Measurements on Kr (solid, T = 0 limit, heat capacity corrected to fixed volume, calorimetric, 0 K) yield a Debye temperature of 71.9 K.
Measurements on HfB2 yield a Debye temperature of 550 K.
Measurements on LaSb (Fm-3m, NaCl type) yield a Debye temperature of 190 K.
By experiment, one obtains for CaF2 (Fm-3m, fluorite, from low-temperature specific heat, calorimetric) a Debye temperature of 510 K.
Measurements on Nb0.5Ta0.5 yield a Debye temperature of 261 K.
By experiment, one obtains for Ni a Debye temperature of 460 K.
By experiment, one obtains for Ir (at T about half the Debye temperature, calorimetric) a Debye temperature of 290 K.
By experiment, one obtains for MgO (Fm-3m, periclase, from room-temperature mean sound velocity, elastic) a Debye temperature of 936 K.
By experiment, one obtains for In (from liquid-helium-range heat capacity, calorimetric) a Debye temperature of 108 K.
By experiment, one obtains for KCl (fitted to heat capacity curve, calorimetric) a Debye temperature of 230 K.
Measurements on HoB12 yield a Debye temperature of 886 K.
Measurements on KBr (low-temperature limit, calorimetric) yield a Debye temperature of 177 K.